Laboratory data

(NH4)2MnF5 (Pnma, 298 K) by measurement -> density 2.297 g/cm³